Bandgap
- RhY3: 0 eV
- RhGe4: 0 eV
- RhZr2: 0 eV
- RhSn2: 0 eV